Experimental results

compound, source, melting point [°C]
PbTiO3, measured, 1285
"TiCo2 (Fd-3m, cubic Laves, incongruent, peritectic)", measured, 1235
"Na5Pr9F32 (cubic, incongruent)", measured, 1025
Mg5Ga2, measured, 456
K2TaF7, measured, 720
Y, measured, 1504
"AlN (P63mc, wurtzite, under high-pressure N2 to retard evaporation)", measured, 2800
Pd0.9527Ru0.0473 (approximate), measured, 1580
Na3AsO4(H2O)12 (trigonal), measured, 86.3
CaSO4 (anhydrite), measured, 1400
USi, measured, 1600
"HfN (Fm-3m, NaCl type, at 0.1 MPa)", measured, 3350
NH4PO2F2 (orthorhombic), measured, 213
TiO2, measured, 1920
WCl5, measured, 230
PbO (orthorhombic), measured, 885
CsF, measured, 703
YbF2 (cubic), measured, 1407
TcF5 (orthorhombic), measured, 50
NaClO3, measured, 263
SnAs2SeS3 (incongruent), measured, 325
InAs, measured, 952
H3SiCl, measured, -118
"MnTe (congruent, approximate, possibly Mn-rich side)", measured, 1165
Cs3ScCl6, measured, 824
"Ni3Ti (η, ordered hexagonal)", measured, 1395
"Tl1.77Ba2CuO6 (tetragonal Tl-2201, in oxygen)", measured, 915
"ZnGeP2 (approximate, congruent)", measured, 1020
"Al (Fm-3m, fcc, 99.5% purity)", measured, 658
V (rounded to nearest 10 C), measured, 1890
HBO2, measured, 176
MgO (cubic), measured, 2825